Laboratory data

formula	Knoop hardness (experimental) [kgf/mm²]
HfN (film, reactively evaporated on stainless steel at 550 C, 0.13 Pa)	2420
Ti (hcp, 99.4% purity)	240
CrN (film, 4 um arc coating on hardmetal, 50 gf load, 298 K)	2600
BN (cubic, approximate, abrasive grain)	4700
CaB6 (cubic)	2700
SiC (ceramic, alpha, sintered, 298 K)	2800
UB4 (tetragonal)	2500
C (Fd-3m, diamond, approximate value)	8000
SiC (CVD, 950 g load, 1070 K)	790
Si (Fd-3m, diamond, 300 K)	850
NaCl (200 g load)	18.2
SiO2 (amorphous, silica glass)	600
TlBr0.42I0.58 (KRS-5)	40
SrF2 (along [110])	140
UN (293 K)	500
ZrB2 (ceramic, HK0.1, density above 95%, 298 K)	2100
CaCO3 (calcite)	135
Cr (Im-3m, (110) face, bcc, along [1-10])	115
ZnSe (polycrystal, 50 g load)	100
InI (base-centered orthorhombic)	27
TaB2 (hexagonal, 0.1 kgf load)	2615
SiO2 (100 g load, parallel to optical axis, along c)	710
Sn (polycrystal, 25 g load)	7.2
MgF2	640
Ta4ZrC5 (100 g load, 298 K)	1550
NbC ((001) face, along [100], 298 K)	2300
NbC (approximate)	2100
BaF2 (fluorite)	82
Al2O3 (ceramic)	1800
Ti5Si3 (P63/mcm, D8_8, 100 g load)	986
KBr (100 g load)	7
InAs (298 K)	330